Experimental results

compound & method & density [g/cm³] \\
\hline
KAlSiO4 (kaliophyllite, hexagonal, specific gravity of mineral, 298 K) & experiment & 2.61 \\
AgPb9Sb8.8As4.2S29 (monoclinic, calculated from X-ray cell) & experiment & 5.51 \\
CdP4 (monoclinic) & experiment & 3.9 \\
KCl0.613Br0.387 (cubic, 298 K) & experiment & 2.3 \\
Fe (zone refined, 20 ppm C) & experiment & 7.87 \\
CdEr2S4 (Fd-3m, spinel, directly measured density) & experiment & 5.41 \\
PbCN2 & experiment & 6.8 \\
PH4I (tetragonal) & experiment & 2.86 \\
Dy5Cl11 (P21/m) & experiment & 4.884 \\
Pt (film, electrodeposited) & experiment & 21.37 \\
Pd0.895Ru0.105 & experiment & 12 \\
CaF2 (Irtran 3) & experiment & 3.18 \\
LiMnP (P4/nmm, LiMnP type, measured density) & experiment & 3.05 \\
BeO (ceramic, rough typical value) & experiment & 3 \\
Rb2MoO4 (Pnma, powder, II, orthorhombic, Pmcn setting) & experiment & 3.831 \\
CsAl(SO4)2(H2O)12 (cubic, 298 K) & experiment & 1.97 \\
Nb2Be17 (hexagonal, theoretical density) & experiment & 3.28 \\
YB6 (cubic, theoretical (X-ray) density) & experiment & 3.72 \\
KNO3 (niter, orthorhombic, given as specific gravity) & experiment & 2.109 \\
Y0.99Nd0.01VO4 (I41/amd, zircon, Nd-doped, nominally 1 at%) & experiment & 4.22 \\
PbCuAsS3 (Pmmn, seligmannite, specific gravity, natural crystal from Binnental) & experiment & 5.44 \\
Mn2O3 (Ia-3, bixbyite, X-ray density from cell volume) & experiment & 5.027 \\
Cu3YSe3 (P-3, trigonal) & experiment & 5.8 \\
Mo2B5 (Mo2B5 type, theoretical (X-ray) density) & experiment & 7.48 \\
Pb0.824Tl0.176 (296 K) & experiment & 11.402 \\
W20O58 (P2/m, β-tungsten oxide (WO2.9), monoclinic) & experiment & 7.15 \\
W0.50Ta0.50Se2 (R-3m, powder, CdCl2 type, X-ray density) & experiment & 8.999 \\
Fe2Si2O6 (clinoferrosilite) & experiment & 3.9 \\
Th (α, face-centred cubic, 298 K) & experiment & 11.72 \\
Pb5Sb2S8 (geocronite) & experiment & 6.4 \\
Ca4Fe2(PO4)4(OH)2(H2O)3 (xanthoxenite) & experiment & 2.97 \\
Ca2SiO4 (monoclinic) & experiment & 3.28 \\